Laboratory data

## Ga0.28In0.72As0.61P0.39 (film, undoped, fit to unresolved resonance, 1.6 K)
Measured results
electron mass: 0.053 m_e

## GaP (zincblende, longitudinal)
Measured results
electron mass: 4.8 m_e

## Mg2Ge
Measured results
electron mass: 0.18 m_e

## Ge (conduction band minimum in the (111) direction, transverse)
Measured results
electron mass: 0.08 m_e

## Ge (transverse, 298 K)
Measured results
electron mass: 0.0815 m_e

## Si (longitudinal, 4 K)
Measured results
electron mass: 0.92 m_e

## ZnAs2 (P21/c, monoclinic)
Measured results
electron mass: 0.35 m_e

## ZnSiP2
Measured results
electron mass: 0.4 m_e